Laboratory data

[measured] SnO2 (film, 9e+12 carriers per cm³, n-type, solution-processed film, Hall): electron mobility = 100.3 cm²/(V s)
[measured] SiC (4H, n-type, low-field): electron mobility = 1140 cm²/(V s)
[measured] InAs0.7P0.3 (film, n-type, 5e15 to 1e16 per cm3, single-crystal epitaxial film 50-150 um thick, 77 K): electron mobility = 32000 cm²/(V s)
[measured] V2O5 (along c, Hall, 298 K): electron mobility = 0.2 cm²/(V s)
[measured] AlSb (300 K): electron mobility = 250 cm²/(V s)
[measured] In0.486Ga0.514P (film, epitaxial on GaAs, slightly anisotropic transport, Hall, 300 K): electron mobility = 4190 cm²/(V s)
[measured] CdS (film, 2e+19 carriers per cm³, Cl-doped, H2-annealed 200 C 120 min, Hall, 298 K): electron mobility = 9 cm²/(V s)
[measured] AgCl (Fm-3m, rock salt): electron mobility = 50 cm²/(V s)
[measured] Hg0.795Cd0.205Te (77 K): electron mobility = 300000 cm²/(V s)
[measured] Se (P3121, 4e+15 carriers per cm³, trigonal gray, n-type, Ta-doped above 0.03 wt%, 298 K): electron mobility = 0.2 cm²/(V s)
[measured] InP (film, 5e+15 carriers per cm³, n-type epitaxial layer, carriers = net donor density, Hall, 300 K): electron mobility = 5240 cm²/(V s)
[measured] GaN (P63mc, film, 5e+16 carriers per cm³, wurtzite, undoped n-type, on sapphire with AlN buffer, Hall, 77 K): electron mobility = 500 cm²/(V s)
[measured] C (Fd-3m, diamond, guide value for pure material, 298 K): electron mobility = 1800 cm²/(V s)
[measured] InN (film, 4e+17 carriers per cm³, n-type, polycrystalline, sputtered from partially nitrided target, Hall): electron mobility = 1230 cm²/(V s)
[measured] GaAs (n-type, ND 4.80e13, NA 2.13e13 cm-3, Hall, 77 K): electron mobility = 210000 cm²/(V s)
[measured] Ga0.85Al0.15Sb (polycrystal, n-type, Te-doped, apparent mobility, Hall, 300 K): electron mobility = 200 cm²/(V s)
[measured] Si (1e+17 carriers per cm³, n-type, donor doping 1e17 cm-3, read from graph, drift, 400 K): electron mobility = 420 cm²/(V s)
[measured] In2O3 (film, H and Ce co-doped, magnetron sputtered): electron mobility = 130 cm²/(V s)
[measured] GaP0.3As0.7 (1.5e+17 carriers per cm³, epitaxial, n-type, Se, Te or Sn doped, 300 K): electron mobility = 1500 cm²/(V s)
[measured] ZnSiAs2 (I-42d, 1e+09 carriers per cm³, n-type, non-stoichiometric, 298 K): electron mobility = 40 cm²/(V s)
[measured] C (diamond, pure material, 300 K): electron mobility = 1800 cm²/(V s)
[measured] GaAs (film, 5e+15 carriers per cm³, n-type, undoped, MOCVD from triethylarsine, 77 K): electron mobility = 13000 cm²/(V s)
[measured] Ga0.42In0.58As0.92P0.08 (film, undoped, Hall, 298 K): electron mobility = 8500 cm²/(V s)
[measured] Si (doped n-type, majority carriers, 298 K): electron mobility = 800 cm²/(V s)
[measured] AlAs (purest material, drift, 300 K): electron mobility = 294 cm²/(V s)
[measured] Si0.91Ge0.09 (film, n-type, donors 8.14e17 cm-3, strained on Si, MBE, in-plane, 295 K): electron mobility = 173 cm²/(V s)
[measured] CdTe (film, 4e+10 carriers per cm³, as-deposited sputtered film, undoped, Hall): electron mobility = 26.8 cm²/(V s)
[measured] Se (α-monoclinic): electron mobility = 4 cm²/(V s)
[measured] Se97.3Te2.7 (amorphous, trap-limited drift mobility, drift): electron mobility = 0.00096 cm²/(V s)
[measured] HgTe (cubic, 300 K): electron mobility = 25000 cm²/(V s)
[measured] InSb (F-43m, zincblende, 300 K): electron mobility = 76000 cm²/(V s)
[measured] GaAs (film, 1e+14 carriers per cm³, undoped, OMVPE grown, Hall, 77 K): electron mobility = 88000 cm²/(V s)